Laboratory data

compound, source, unit cell
NiSe (hexagonal), measured, "a = 3.667 Å, c = 5.341 Å"
"UB2C (powder, β, rhombohedral)", measured, "a = 6.537 Å, c = 10.784 Å"